Reported measurements

compound	bond length (lab-measured) [Å]
Pd0.9Rh0.1 (average metal-metal distance)	2.75
Xe (Fm-3m, fcc, low temperature, for Xe-Xe)	4.34
BeTe (4-coordinated, for Be-Te)	2.43
Pd5B2 (C2/c, Mn5C2 type, shortest, for Pd-B)	2.18